Measured properties

composition & method & monoclinic angle β [°] \\
\hline
Dy2OSe2 (monoclinic) & experiment & 100.67 \\
Li4SiO4 (ceramic, biphasic sample with nominal 80 mol% Li2TiO3) & experiment & 98.968 \\
Pb3CuO2(OH)2Cl2 (chloroxiphite) & experiment & 97.79 \\
ZnFe(SO4)2(OH)(H2O)4 (chaidamuite) & experiment & 106.2 \\
(NO)Ho2(NO3)7(H2O)4 & experiment & 92.877 \\
Na2AmO3 (monoclinic) & experiment & 100.12 \\
Sm3Fe26.7V2.3H4.8 (powder) & experiment & 97.27 \\
MnBr2(H2O)4 (cis, monoclinic) & experiment & 99.43 \\
Li2Al2Si4O12(H2O)2 (bikitaite) & experiment & 114.4 \\
Ca4Mg(B4O6(OH)6)(CO3)2 (borcarite) & experiment & 102.04 \\
Ca(NO3)2(H2O)4 (nitrocalcite) & experiment & 98.4 \\
Na3BP2 & experiment & 111.03 \\